Measured properties

Task: give the experimental result for Cu2S (P21/c, chalcocite, specific gravity of mineral).
Answer: density 5.8 g/cm³

Q: What density has been measured for Mg10Si3O14(OH)4 (superhydrous phase B)?
A: 3.327 g/cm³.

Q: What density has been measured for Fe3C (Pnma, cementite)?
A: 7.694 g/cm³.

Task: give the experimental result for ZnGa2Se4.
Answer: density 5.13 g/cm³